Task: give the experimental result for Ba0.917Ca0.083TiO3 (ceramic, poled, transversely isotropic).
Answer: piezoelectric coefficient e33 13.5 C/m²